Measured properties

formula, source, unit cell
"Ca10(PO4)6(OH)2 (P63/m, apatite)", experimental, "a = 9.412 Å, c = 6.878 Å"
Cu2ZnSnS4 (kesterite), experimental, "a = 5.427 Å, c = 10.848 Å"
"CaCO3 (aragonite, Pnam setting)", experimental, "a = 5.73 Å, b = 7.96 Å, c = 4.95 Å"
YbAsO4 (scheelite type), experimental, "a = 4.94 Å, c = 11.17 Å"
KH2PO4, experimental, a = 7.451 Å
"TiO2 (I41/amd, anatase, 298 K)", experimental, c = 9.517 Å
"TlGaGeS4 (orthorhombic, alternative axis setting)", experimental, "a = 11.53 Å, b = 16.96 Å, c = 7.195 Å"
"YNiIn (P-62m, Fe2P type)", experimental, "a = 7.486 Å, c = 3.784 Å"
CsIO4 (H0_4), experimental, "a = 5.864 Å, b = 6.034 Å, c = 14.386 Å"
"Pd4Al3Si (P213, B20)", experimental, a = 4.83 Å
MgLiBi (C1), experimental, a = 6.75 Å
TlErTe2 (monoclinic), experimental, "a = 7.75 Å, b = 17.46 Å"
"NH4BF4 (NaCl type (radical centres), high-temperature form)", experimental, a = 7.55 Å
"C (Fd-3m, diamond)", experimental, a = 3.562 Å
Ba3Co2Fe24O41 (Z-type), experimental, "a = 5.91 Å, c = 52.3 Å"
"U (P42nm, β, tetragonal, 973 K)", experimental, "a = 10.75 Å, c = 5.65 Å"
CdI2 (β), experimental, c = 13.67 Å
"K2PtBr6 (Fm-3m, K2PtCl6 type (J1_1))", experimental, a = 10.38 Å
NpF3 (hexagonal), experimental, c = 7.288 Å
Cu31S16 (djurleite), experimental, "a = 26.897 Å, b = 15.745 Å, c = 13.565 Å"
"TbAs (Fm-3m, NaCl structure)", experimental, a = 5.82 Å
"Ca10(PO4)6(OH)1.9F0.1 (P63/m, apatite)", experimental, c = 6.907 Å
"ZnSe (F-43m, zincblende, 300 K)", experimental, a = 5.664 Å
"CrB41 (R-3m, powder, β-rhombohedral boron type, hexagonal axes, approximate composition)", experimental, "a = 10.967 Å, c = 23.851 Å"